Experimental results

Researchers measured I2 (129I, against ZnTe source at 120 K, for I, 100 K) and found that its isomer shift is 0.82 mm/s. Researchers measured Fe2Si2O6 (ferrosilite, Fe2+ at M2 site, relative to metallic iron, for Fe, 298 K) and found that its isomer shift is 1.1 mm/s.